Measured properties

## CaCuAlSi2O6(OH)3 (papagoite)
Measured results
unit cell: a = 12.91 Å, b = 11.48 Å, c = 4.69 Å